Cu2PbGeS4 has a 1.55 eV gap. What is the gap of SnCu5? It has none, as it is a metal. Na3Cu4S4 is metallic, so its gap is 0 eV. CuGaSe0.75Te1.25 is characterized by a gap of 1.44 eV.